Values from experiment

[measured] GaAs (p-type, before Zn penetrates native oxide layer, with Zn): Schottky barrier for holes = 0.63 eV